As measured, ErRh4B4 (powder, reentrant superconductor) is found to have a Curie temperature of 1 K.

As measured, CoFeAlO4 (Fd-3m, spinel) is found to have a Curie temperature of 420 K.

BaFe12O19 was studied experimentally, and its Curie temperature equals 730 K.

La1.2Sr1.8Mn2O7 (bilayer) was studied experimentally, and its Curie temperature equals 126 K.

Tb (transition from antiferromagnetic to ferromagnetic) was studied experimentally, and its Curie temperature equals 221 K.

NiMnSb (F-43m, C1b) was studied experimentally, and its Curie temperature equals 730 K.

Pd0.976Mn0.024 was studied experimentally, and its Curie temperature equals 7.35 K.

As measured, Yb3Fe5O12 (Ia-3d, garnet, ferrimagnetic ordering, listed as Neel temperature) is found to have a Curie temperature of 548 K.

As measured, EuO is found to have a Curie temperature of 70 K.

Zr40Cu50Fe10 (amorphous, random ferromagnetic state) was studied experimentally, and its Curie temperature equals 30 K.

CrUSe3 (Pnma, CrUS3 type, weak ferromagnetic component) was studied experimentally, and its Curie temperature equals 105 K.

As measured, Y3Fe4.5Cr0.5O12 (Ia-3d, polycrystal, garnet) is found to have a Curie temperature of 505 K.

Cr2Ge2Te6 (bulk, quasi-Curie temperature in 0.075 T field) was studied experimentally, and its Curie temperature equals 61 K.

As measured, Gd0.58Si0.42 (amorphous) is found to have a Curie temperature of 87 K.

Ni (fcc) was studied experimentally, and its Curie temperature equals 627 K.

HoAl1.92Ni0.08 was studied experimentally, and its Curie temperature equals 46 K.

Dy0.5Ho0.5Al2 was studied experimentally, and its Curie temperature equals 46 K.

As measured, MnSi (P213, film, B20, tensile-strained polycrystalline film on Si(100), with MnSi1.7 inclusions) is found to have a Curie temperature of 43 K.

As measured, La0.55Bi0.15Ca0.3MnO3 is found to have a Curie temperature of 230 K.

As measured, MnCo0.97Ge1.03 (P63/mmc, polycrystal, Ni2In type) is found to have a Curie temperature of 280 K.

As measured, MnSb (P63/mmc, NiAs type) is found to have a Curie temperature of 537 K.

Ni2MnGe (tetragonal) was studied experimentally, and its Curie temperature equals 320 K.

Fe3GeTe2 (film, exfoliated, five layers) was studied experimentally, and its Curie temperature equals 220 K.

MgFe2O4 (Fd-3m, spinel, about 90% inverse spinel) was studied experimentally, and its Curie temperature equals 713 K.